Reported measurements

| formula | resistivity [μΩ cm], experimental |
|---|---|
| Pt0.8987Ir0.1013 (polycrystal, annealed) | 24.5 |
| Ta0.99O0.01 (oxygen in solution in Ta, from smoothed data, 273 K) | 19.6 |
| Pt0.8308Pd0.1692 | 20 |
| Au (600 K) | 4.87 |
| Mn2B (293 K) | 40 |
| UN | 176 |
| VSi2 (293 K) | 66.5 |
| Fe (α, 273 K) | 8.7 |
| Pt (polycrystal, melted, annealed, 298 K) | 10.6 |
| Zn (electrical conductivity, 300 K) | 5.88 |
| HfSi2 (rhombic, 298 K) | 60 |
| Au0.99Ga0.01 (polycrystal, annealed and quenched solid solution, 295 K) | 4.46 |